Values from experiment

formula & method & melting point [°C] \\
\hline
Tl & experiment & 302.4 \\